Laboratory data

CaTiO3 (at microwave frequency) by measurement -> static permittivity 162
Bi3.93Ti2.9W0.1O12 (ceramic, MnO2 added, 298 K) by measurement -> static permittivity 158
LiGaO2 (orthorhombic, clamped, along x) by measurement -> static permittivity 7
Y1.5Sm0.5BaZnO5 (ceramic, microwave frequency) by measurement -> static permittivity 16
CdSe (wurtzite, clamped, along c) by measurement -> static permittivity 10.2
HgTe (F-43m, zincblende, 300 K) by measurement -> static permittivity 20.5
KBr by measurement -> static permittivity 4.7
Ba0.3La0.7Mg0.35Ti0.65O3 (ceramic, at 7.23 GHz) by measurement -> static permittivity 42.5
CoNb2O6 (ceramic, at microwave frequency) by measurement -> static permittivity 23
Bi3LaTi3O12 (ceramic, at 100 kHz) by measurement -> static permittivity 186
Pb(Mg0.3333Nb0.6667)0.65Ti0.35O3 (film, perovskite, randomly oriented sol-gel film, 0.4 um thick) by measurement -> static permittivity 2900
HfO2 (film, monoclinic, approximate value, polycrystalline film) by measurement -> static permittivity 18
Al2O3 (circuit substrate, nominal value, used at 3 GHz) by measurement -> static permittivity 9.9
BaTiO3 (ceramic, pyroelectric ceramic) by measurement -> static permittivity 1000
CeTiNbO6 (Pnma, ceramic, aeschynite, at microwave frequency) by measurement -> static permittivity 54
Sm2BaCu0.5Zn0.5O5 (ceramic, sintered at 1280 C) by measurement -> static permittivity 13.4